| composition | Vickers hardness [kgf/mm²], measured |
|---|---|
| K2Si2O5 (amorphous, glass, 200 g load) | 330 |
| W (annealed) | 450 |
| Mo0.973Hf0.027 (77 K) | 437 |
| Cu4Al3 | 616 |
| Mg3Si4O10(OH)2 (talc) | 10 |
| C (diamond) | 10060 |
| TiC (298 K) | 2900 |
| ZrSi2 (ceramic) | 1060 |